Values from experiment

formula	unit cell (experimental)
TiMn1.85V0.15 (Laves phase)	a = 4.79 Å, c = 7.88 Å
NaSi (mC32)	a = 12.19 Å, b = 6.55 Å, c = 11.18 Å
SmAlO3 (orthorhombic perovskite, 298 K)	a = 5.29 Å, b = 5.29 Å, c = 7.47 Å
CdS (P63mc, wurtzite, from (10-10) surface unit mesh)	a = 4.13 Å, c = 6.75 Å
FeTe2 (ε, oP6)	a = 5.26 Å
Ba3Mn6Se(GeSe4)4(H2O)30 (rhombohedral)	a = 20.46 Å, c = 25.12 Å
CdBr2 (R-3m, C19)	a = 3.96 Å, c = 18.8 Å
RhTe2 (Pa-3, polycrystal, pyrite)	a = 6.44 Å
Sm2Fe17N2.1 (R-3m, Th2Zn17 type)	a = 8.73 Å, c = 12.69 Å
BePo (F-43m, zincblende, 298 K)	a = 5.84 Å
SrBi2Ta2O9 (orthorhombic layered perovskite)	b = 5.53 Å, c = 24.98 Å
Cs2KHoCl6 (Fm-3m, elpasolite (cubic K2NaAlF6 type))	a = 11.12 Å
Na2RbC60 (Pa-3, primitive cubic, Pa-3)	a = 14.09 Å
Cs2(AmO2)2(SO4)3 (P-421m)	a = 9.56 Å, c = 8.01 Å
BAs (F-43m, zincblende)	a = 4.77 Å
Zr5Si3 (hexagonal)	a = 7.88 Å
Co(NH3)5(H2O)I3 (J2_1 or related)	a = 10.84 Å
AgGaS2 (I-42d, chalcopyrite, 298 K)	a = 5.75 Å, c = 10.29 Å
Bi0.67Bi6S8Cl4 (R-3, supercell from Bi ordering)	a = 19.8 Å, c = 12.36 Å
UGaNi (P-62m, Fe2P type, 298 K)	a = 6.73 Å
ZrN (cubic)	a = 4.57 Å
PbI2 (P-3m1, CdI2 type, 298 K)	a = 4.55 Å, c = 6.98 Å
LiCl(H2O) (tetragonal)	a = 3.81 Å, c = 3.88 Å
ZrB2 (P6/mmm, AlB2 type)	a = 3.17 Å